CrF2 (rutile type, other two of the six M-X bonds, for Cr-F) by measurement -> bond length 2.43 Å